formula	unit cell (lab-measured)
SiO2 (P63/mmc, α-tridymite)	a = 30.08 Å, c = 49.08 Å
LaVO3 (orthorhombic, Pnma setting)	a = 5.555 Å, b = 7.848 Å, c = 5.553 Å
VN0.43 (hexagonal β, upper nitrogen phase limit)	a = 2.835 Å, c = 4.541 Å
CsI (CsCl type)	a = 4.56 Å
EuTa2O6 (orthorhombic)	a = 12.351 Å, b = 12.418 Å, c = 3.854 Å
HgBa2CaCu2O6 (Hg-1212, tetragonal, oxygen excess not determined)	c = 12.7 Å
Sb2S3 (stibnite)	a = 11.2 Å, b = 11.28 Å, c = 3.83 Å
YLiF4 (I41/a, scheelite)	a = 5.167 Å, c = 10.733 Å